CdTe (298 K) | measured | band gap 1.53 eV
Ba4Si3Se9Br2 (hexagonal) | measured | band gap 2.96 eV
CuInSe2 (I-42d, film, chalcopyrite, direct, 300 K) | measured | band gap 1.02 eV
CdS (intrinsic) | measured | band gap 2.4 eV
Si (300 K) | measured | band gap 1.12 eV
Sr2Sb2O7 | measured | band gap 3.86 eV
Zn3P2 | measured | band gap 1.5 eV
Yb2GeSe5 | measured | band gap 1.5 eV